Values from experiment

Experiments find that (CeO2)0.98(Y2O3)0.02 (Fm-3m, fluorite, extrinsic, approximate, minimum versus Y2O3 content, for O) has an activation energy of ionic conduction of 0.73 eV.

Experiments find that NH4H2PO4 (undoped, for H) has an activation energy of ionic conduction of 0.68 eV.

Experiments find that LiCl (Fm-3m, NaCl structure, 673 to 823 K) has an activation energy of ionic conduction of 1.42 eV.

Experiment gives Ce0.8Sm0.15Sr0.05O2 (ceramic, total conductivity, oxygen-deficient O2-delta, for O) an activation energy of ionic conduction of 0.66 eV.

Experiments find that Ce0.8Y0.15Sr0.05O2 (ceramic, total conductivity, oxygen-deficient O2-delta, for O) has an activation energy of ionic conduction of 0.76 eV.

Experiments find that TlCl (from sigma = sigma0 exp(-W/kT), 433 to 643 K) has an activation energy of ionic conduction of 0.72 eV.

Experiment gives LiNbO3 (protonic, Li/Nb = 0.99, Mn-doped, for H) an activation energy of ionic conduction of 0.96 eV.

Experiment gives LiVPO4F (P-1, tavorite, for Li) an activation energy of ionic conduction of 0.85 eV.

Experiments find that NaCl (Fm-3m, NaCl structure, cation part of two-term fit, for Na) has an activation energy of ionic conduction of 1.86 eV.

Experiments find that HTiNbO5 (protonic conduction, ion-exchanged material, for H) has an activation energy of ionic conduction of 0.14 eV.

Experiments find that Gd0.2Ce0.8O1.9 (Fm-3m, ceramic, fluorite, high-temperature range, for O) has an activation energy of ionic conduction of 0.86 eV.

Experiment gives LiBr (713 to 813 K) an activation energy of ionic conduction of 1.29 eV.

Experiments find that KBr (intrinsic, cation vacancies, for K) has an activation energy of ionic conduction of 1.93 eV.

Experiments find that LiCl (extrinsic, low-temperature range, 303 to 623 K) has an activation energy of ionic conduction of 0.5903 eV.

Experiments find that NaCl (whisker a few microns thick, extrinsic associated range, for Na, 403 to 623 K) has an activation energy of ionic conduction of 0.88 eV.

Experiments find that PbF2 (Fm-3m, β, fluorite, for F) has an activation energy of ionic conduction of 0.45 eV.

Experiment gives La0.9Sr0.1Ga0.8Mg0.2O3 (for O) an activation energy of ionic conduction of 1.13 eV.

Experiments find that BaF2 (Dy3+-doped, interstitial F- migration, for F) has an activation energy of ionic conduction of 0.973 eV.

Experiments find that BaTiO3 (ceramic, extrinsic, oxygen vacancies from acceptor impurities, from conductivity minima, for O) has an activation energy of ionic conduction of 1.1 eV.

Experiment gives Li0.375Sr0.4375Hf0.25Ta0.75O3 (ceramic, perovskite, for Li, 298 to 430 K) an activation energy of ionic conduction of 0.39 eV.

Experiments find that KCu4I5 (high-temperature region, near 280 C, for Cu) has an activation energy of ionic conduction of 0.22 eV.

Experiments find that GaI3 (polycrystal, 463 to 478 K) has an activation energy of ionic conduction of 2.23 eV.

Experiment gives Mg(OH)2 (powder, protonic, anomalous region II just before dehydration, H2-saturated Pd electrodes, for H) an activation energy of ionic conduction of 2 eV.

Experiments find that Ag2Se (polycrystal, α, ionic part of conductivity, from σT, for Ag, 403 to 573 K) has an activation energy of ionic conduction of 0.1 eV.

Experiment gives Li5AlO4 (for Li) an activation energy of ionic conduction of 1.24 eV.

Experiment gives La0.9Sr0.1Ga0.8Mg0.2O2.85 (ceramic, perovskite, total conductivity, other of two regimes either side of a bend near 600 C, for O) an activation energy of ionic conduction of 1.1 eV.

Experiments find that (H3O)UO2PO4(H2O)3 (for H) has an activation energy of ionic conduction of 0.3 eV.

Experiments find that LiNbO3 (protonic, congruent, Fe-doped, for H) has an activation energy of ionic conduction of 1.17 eV.

Experiments find that Na7Sb6O18F (cubic, for Na) has an activation energy of ionic conduction of 0.35 eV.

Experiments find that Li11AlP2S12 (for Li) has an activation energy of ionic conduction of 0.25 eV.

Experiment gives Na2Ge2S5 (amorphous, glass, dc conductivity, for Na) an activation energy of ionic conduction of 0.54 eV.

Experiments find that H3OClO4 (Pnma, orthorhombic, high-temperature phase, above 249 K, for H) has an activation energy of ionic conduction of 0.29 eV.